Reported measurements

B4C (1 N load, 300 K) by measurement -> Vickers hardness 3200 kgf/mm²
Ga25C60 (amorphous, film, 10 gf load, Ga-doped C60 film, composition from flux ratio) by measurement -> Vickers hardness 70 kgf/mm²
Fe71.7Al28.3 (Alfenol, nominal composition from wt%) by measurement -> Vickers hardness 350 kgf/mm²
Al2O3 (ceramic, test ball, load 0.05 kgf) by measurement -> Vickers hardness 2800 kgf/mm²
MoS2 (molybdenite, parallel to cleavage) by measurement -> Vickers hardness 23 kgf/mm²
HfSi2 (HV 0.10 (0.1 kgf load)) by measurement -> Vickers hardness 975 kgf/mm²
Pd (fcc, annealed, typical value, 298 K) by measurement -> Vickers hardness 50 kgf/mm²
Pt (99.9% Pt, 293 K) by measurement -> Vickers hardness 55 kgf/mm²
Ni by measurement -> Vickers hardness 80 kgf/mm²
Eu (Im-3m, bcc) by measurement -> Vickers hardness 17 kgf/mm²
ZnS (F-43m, sphalerite) by measurement -> Vickers hardness 198 kgf/mm²
W2C (approximate) by measurement -> Vickers hardness 3000 kgf/mm²
SiC (ceramic, sintered, 0.5% free carbon, 298 K) by measurement -> Vickers hardness 2690 kgf/mm²
(ZrO2)0.97(Y2O3)0.03 (film, tetragonal, flame-sprayed coating on steel, porosity below 1%) by measurement -> Vickers hardness 766 kgf/mm²
Pd0.70Au0.25Pt0.05 (before hydrogen cycling) by measurement -> Vickers hardness 100 kgf/mm²
ZrO2 (ceramic, 98.58% dense, sintered) by measurement -> Vickers hardness 1398 kgf/mm²
TiN (film, highest value, filtered cathodic arc deposited) by measurement -> Vickers hardness 3500 kgf/mm²
La55Al25Ni20 (amorphous, bulk metallic glass) by measurement -> Vickers hardness 225 kgf/mm²
VC by measurement -> Vickers hardness 2100 kgf/mm²
Ag (polycrystal, very pure, hydrogen annealed at 650 °C) by measurement -> Vickers hardness 25 kgf/mm²
Nd by measurement -> Vickers hardness 18 kgf/mm²
CaCO3 (calcite) by measurement -> Vickers hardness 128 kgf/mm²
Ti27.4Al12.2Zr1.5Nb10.3N48.6 (Fm-3m, film, NaCl type, arc ion plated on high-speed steel, -150 V bias) by measurement -> Vickers hardness 3050 kgf/mm²
MgO (approximate value, 298 K) by measurement -> Vickers hardness 700 kgf/mm²
TiB2 (film, hexagonal TiB2, pulsed d.c. plasma CVD film, HV0.02, about 1.1 um thick on cemented carbide) by measurement -> Vickers hardness 3000 kgf/mm²
Pd (Fm-3m, fcc, 99.99% pure, vacuum annealed 3 h at 1570 K, 1273 K) by measurement -> Vickers hardness 9 kgf/mm²
Pt (polycrystal, 99.9% pure, annealed) by measurement -> Vickers hardness 40 kgf/mm²
BN (F-43m, ceramic, zincblende, 500 g load, sintered compact made from wurtzite BN) by measurement -> Vickers hardness 6500 kgf/mm²
Cu0.787Ni0.213 (annealed) by measurement -> Vickers hardness 80 kgf/mm²
CuInSe2 (I-42d, tetragonal) by measurement -> Vickers hardness 235 kgf/mm²
MnO(OH) (manganite, natural mineral, 100 g load) by measurement -> Vickers hardness 410 kgf/mm²
Fe3O4 by measurement -> Vickers hardness 650 kgf/mm²